Measured properties

Ni (spontaneous moment from magnetization) | experimental | saturation moment per atom 0.6 μB
Co20Al3B6 (Fm-3m, Cr23C6 type) | experimental | saturation moment per atom 0.41 μB
Tb0.2Gd0.8Al2 (4.2 K) | experimental | saturation moment per atom 2.47 μB
CoS2 (Pa-3, pyrite, per Co atom) | experimental | saturation moment per atom 0.84 μB
Y3Fe27.2Cr1.8H3.8 (C2/m, powder, 298 K) | experimental | saturation moment per atom 1.13 μB
Fe4N (approximate) | experimental | saturation moment per atom 1.8 μB
Dy2Co7B3 (at 4 T, 4 K) | experimental | saturation moment per atom 1.02 μB
NiFe1.5Al0.5O4 (Fd-3m, spinel, slowly cooled, 0 K) | experimental | saturation moment per atom 0.0629 μB